Experimental results

Researchers measured MgAl1.2Mn0.8O4 (cubic spinel, for Mn) and found that its effective paramagnetic moment is 5.11 μB. Researchers measured MnF2 (P42/mnm, rutile, Curie-Weiss fit above about 80 K, for Mn) and found that its effective paramagnetic moment is 5.98 μB. When HoOs2Si2 (for Ho) is measured, the effective paramagnetic moment is 10.9 μB. When Ho2O3 (Ia-3, for Ho) is measured, the effective paramagnetic moment is 10.5 μB. When Li2IrO3 (Cccm, γ, for Ir) is measured, the effective paramagnetic moment is 1.6 μB. Researchers measured YbFe4Sb12 (polycrystal, filled skutterudite, per formula unit, Curie-Weiss fit above 100 K, includes any Fe4Sb12 contribution, for Yb) and found that its effective paramagnetic moment is 3.09 μB. Researchers measured Ti2FeRu3Rh2B2 (P4/mbm, fit above 300 K, for Fe) and found that its effective paramagnetic moment is 5 μB. Researchers measured La4Ba2Cu2O10 (P4/mbm, for Cu) and found that its effective paramagnetic moment is 1.66 μB. Researchers measured Cs3MnCl5 (I4/mcm, Cs3CoCl5 type, fit above 85 K, for Mn) and found that its effective paramagnetic moment is 5.8 μB. When Eu0.96Fe4Sb12 (Im-3, filled skutterudite, for Eu) is measured, the effective paramagnetic moment is 7.7 μB. Researchers measured HoAu2 (for Ho) and found that its effective paramagnetic moment is 10.97 μB. Researchers measured Tb2Co3Si5 (for Tb) and found that its effective paramagnetic moment is 9.73 μB. Researchers measured MnAl2O4 (Fd-3m, spinel, for Mn) and found that its effective paramagnetic moment is 5.65 μB. Researchers measured Ho (for Ho) and found that its effective paramagnetic moment is 10.89 μB. When TmH2 (polycrystal, for Tm) is measured, the effective paramagnetic moment is 7.6 μB. When Ni(NO3)2(H2O)6 (from Curie constant, for Ni) is measured, the effective paramagnetic moment is 3.21 μB. Researchers measured K2RuCl5 (for Ru, 300 K) and found that its effective paramagnetic moment is 1.64 μB. When HoAs (for Ho) is measured, the effective paramagnetic moment is 10.5 μB. Researchers measured ReF5 (from susceptibility at T, no Weiss correction, for Re, 295 K) and found that its effective paramagnetic moment is 1.41 μB. Researchers measured Yb2Pd3Ge5 (Ibam, polycrystal, U2Co3Si5 type, at 0.5 T, nearly divalent Yb, possible Yb3+ impurity contribution, for Yb) and found that its effective paramagnetic moment is 0.84 μB. When FeSO4 (for Fe) is measured, the effective paramagnetic moment is 5.35 μB. When GdIn (tetragonal, for Gd) is measured, the effective paramagnetic moment is 8.1 μB. Researchers measured NdRh4P8Ge4 (Im-3, filled skutterudite, for Nd, 100 to 200 K) and found that its effective paramagnetic moment is 2.56 μB. When Fe0.02TaSe2 (4Hb, for Fe, along c) is measured, the effective paramagnetic moment is 4.4 μB. Researchers measured UPd2Ge2 (I4/mmm, ThCr2Si2 type, for U) and found that its effective paramagnetic moment is 3.4 μB. When Fe(NH4)2(SO4)2(H2O)6 (for Fe) is measured, the effective paramagnetic moment is 5.49 μB. Researchers measured HoH2 (cubic, fcc Ho sublattice, for Ho) and found that its effective paramagnetic moment is 9.9 μB. Researchers measured Gd2S3 (γ, for Gd, 298 K) and found that its effective paramagnetic moment is 8.15 μB. When HoRhIn5 (for Ho, along [001]) is measured, the effective paramagnetic moment is 10.64 μB. Researchers measured GdFe4As12 (Im-3, filled skutterudite, for Gd) and found that its effective paramagnetic moment is 8.09 μB. Researchers measured Er2Fe3Si5 (P4/mnc, Sc2Fe3Si5 type, for Er) and found that its effective paramagnetic moment is 9.7 μB. Researchers measured Co3O4 (Fd-3m, spinel, per Co2+ ion, for Co) and found that its effective paramagnetic moment is 4.14 μB.